composition, source, thermal conductivity [W/(m K)]
"C (graphite, 300 K)", measured, 150
Be (293 K), measured, 205
ThO2 (ceramic), measured, 14
"C (Fd-3m, diamond, isotopically pure carbon-12, 293 K)", measured, 3500
"SiO2 (crystalline, along c)", measured, 11
Cu (from heat flux at 100 K/cm gradient), measured, 398
"Al2O3 (polycrystal, 98% dense, 300 K)", measured, 36
"KGd(WO4)2 (monoclinic, along [010], 300 K)", measured, 3.8
"MoSi2 (ceramic, tetragonal, 473 K)", measured, 42
"Al23O27N5 (Fd-3m, spinel, 300 K)", measured, 13
SiC (typical value), measured, 195
"GdB6 (ceramic, lattice part, Wiedemann-Franz electronic part subtracted, hot-pressed sample, 298 K)", measured, 5.9
Cr (1400 K), measured, 61
"LiCaAlF6 (P-31c, Cr3+-doped laser crystal, along a)", measured, 4.6
Cu (300 K), measured, 398
"Pt (Fm-3m, fcc)", measured, 69